Values from experiment

LuF3 (orthorhombic) by measurement -> unit cell a = 6.15 Å, b = 6.76 Å, c = 4.47 Å
SmNiSn (TiNiSi type) by measurement -> unit cell a = 7.304 Å, b = 4.509 Å, c = 7.68 Å
Sn2Ni3 (low-temperature, oP20) by measurement -> unit cell a = 7.11 Å, b = 5.211 Å, c = 8.23 Å
HoNiSi2 (CeNiSi2 type) by measurement -> unit cell a = 3.943 Å, b = 15.955 Å, c = 3.933 Å
Rb3Yb2Br9 (R-3c, powder, Cs3Tl2Cl9 type) by measurement -> unit cell a = 13.343 Å, c = 19.141 Å
ErB5O9 (I41/acd, α) by measurement -> unit cell a = 8.155 Å, c = 33.418 Å
Mg(OH)1.5Cl0.5 (α, CdI2 type) by measurement -> unit cell a = 3.247 Å, c = 5.733 Å
K7V5W8O40(H2O)12 (P-43m) by measurement -> unit cell a = 10.62 Å
C27MoCl5 (stage 3 graphite intercalation compound, c-axis identity period (layer repeat)) by measurement -> unit cell c = 16.02 Å
BaSr2Y6O12 (P63/m, hexagonal) by measurement -> unit cell a = 10.299 Å, c = 3.409 Å
NiAsS (P213, gersdorffite) by measurement -> unit cell a = 5.719 Å
Ag2Te (β, monoclinic) by measurement -> unit cell a = 8.17 Å, c = 8.065 Å
Rb2ZrF6 (P-3m1) by measurement -> unit cell a = 6.16 Å, c = 4.82 Å
GaN by measurement -> unit cell a = 3.19 Å, c = 5.189 Å
AgGaGe5Se12 (orthorhombic) by measurement -> unit cell a = 12.32 Å
Kr (Fm-3m, fcc) by measurement -> unit cell a = 5.705 Å
KYbSiS4 (monoclinic) by measurement -> unit cell a = 6.316 Å
Ce(CrO4)2(H2O)2 by measurement -> unit cell a = 6.587 Å, b = 10.672 Å, c = 5.67 Å
Li7SiPS8 (tetragonal) by measurement -> unit cell a = 8.673 Å, c = 12.541 Å
Ca9Si6O18(OH)6(H2O)2 (metajennite, I-centred monoclinic cell) by measurement -> unit cell a = 9.944 Å, b = 3.638 Å, c = 17.72 Å
LaCu6.5In6.5 (Fm-3c, NaZn13 type) by measurement -> unit cell a = 12.442 Å
TaS2 (R3m, 3R) by measurement -> unit cell a = 3.32 Å, c = 17.9 Å
HoPt2Al3 (powder, YPt2Al3 type) by measurement -> unit cell a = 10.793 Å, b = 18.695 Å, c = 4.136 Å
Mn2O3 (orthorhombically distorted bixbyite, Pcab setting, 298 K) by measurement -> unit cell b = 9.418 Å
Th0.39Ge0.61 (monophasic alloy, 61 at-% Ge) by measurement -> unit cell a = 5.885 Å, b = 5.859 Å, c = 14.219 Å
Nb5Si3 (α, tetragonal) by measurement -> unit cell a = 6.583 Å
Au0.9Mg2Si0.1 (PbCl2 type, quenched from 790 C) by measurement -> unit cell a = 8.45 Å, b = 6.11 Å, c = 4.435 Å
GeO2 (quartz) by measurement -> unit cell a = 4.98 Å
Ag3AuS2 (h, cubic, 463 K) by measurement -> unit cell a = 4.94 Å
PbZrO3 (orthorhombic) by measurement -> unit cell a = 5.87 Å, b = 11.74 Å, c = 8.2 Å
(La0.18Sm0.20Dy0.18Er0.18Y0.26)2O3 (Im-3m, polycrystal, X-type cubic, 2527 K) by measurement -> unit cell a = 4.299 Å
Gd3Co3Ga (W3CoB3 type) by measurement -> unit cell a = 4.119 Å, b = 10.08 Å, c = 13.14 Å